For Ta₄AlC₃, the gap is zero.

V₈C₇ is a metal (E_g = 0 eV).